Experimental results

[measured] NiCl2 (R-3m, CdCl2 type): unit cell = a = 3.48 Å
[measured] MgFeBO4: unit cell = a = 9.26 Å, b = 9.43 Å, c = 3.1 Å
[measured] CaC2O4(H2O)2.37 (I4/m, weddellite): unit cell = a = 12.37 Å, c = 7.36 Å
[measured] TiO: unit cell = a = 4.17 Å
[measured] Mn0.88Ti0.07Se (α-MnSe type, solubility-limit composition prepared at 1150 C, cation vacancies): unit cell = a = 5.46 Å
[measured] LuMnO3 (P63cm, hexagonal YMnO3 type): unit cell = a = 6.05 Å, c = 11.39 Å
[measured] NdGaO3 (GdFeO3 type): unit cell = a = 5.43 Å, b = 5.5 Å, c = 7.71 Å
[measured] Sc3Ni20B6 (W2Cr21B6 type (tau)): unit cell = a = 10.59 Å